In the laboratory, TiC (ceramic, pressed and sintered, 523 K) shows a thermal conductivity of 33 W/(m K).

In the laboratory, Nb0.34Ti0.66 (4.2 K) shows a thermal conductivity of 0.12 W/(m K).